[experimental] Sc2Cu2O5 (Pna21, powder, magnetic ordering temperature, type of order not stated; 1% Er probe added): Néel temperature = 16 K
[experimental] NpC0.95 (also has a Curie temperature of 190 K): Néel temperature = 317 K
[experimental] MnS (β, bulk, approximate): Néel temperature = 100 K
[experimental] Cu2MnSb (Fm-3m, L2_1 (Heusler)): Néel temperature = 38 K
[experimental] RbNiBr3 (upper of two transitions): Néel temperature = 24 K
[experimental] Dy4Sb3 (I-43d, anti-Th3P4 type, becomes ferromagnetic below 21 K): Néel temperature = 67 K
[experimental] MnWO4: Néel temperature = 13 K
[experimental] MnO (approximate value): Néel temperature = 120 K